Values from experiment

Experiments find that K2TiO3 has a density of 3.1 g/cm³. Experiment gives Pb3Sb8S15 (fueloeppite) a density of 5.23 g/cm³. Experiments find that ThO2 (Fm-3m, thorianite, calculated from X-ray cell) has a density of 10 g/cm³. Experiments find that KFe(SO4)2(H2O)4 (P21/c, goldichite, calculated from X-ray cell) has a density of 2.461 g/cm³. Experiments find that LaP2 (Cc, high-temperature LaAs2 type) has a density of 4.86 g/cm³. Experiment gives Fe2Fe(CN)6 (amorphous) a density of 1.6 g/cm³. Experiment gives BaAl2Si2O8 (barium feldspar) a density of 3.37 g/cm³. Experiment gives SnTe (Fm-3m, NaCl type) a density of 6.43 g/cm³. Experiment gives Na6Au2O6 (P42/mnm) a density of 5.2 g/cm³. Experiment gives BeAl2O4 (alexandrite, Cr-doped) a density of 3.69 g/cm³. Experiments find that Gd3Ga5O12 (Ia-3d, garnet, average specific gravity) has a density of 7.02 g/cm³. Experiments find that Sb2O3 (Fd-3m, senarmontite, calculated from unit cell) has a density of 5.583 g/cm³.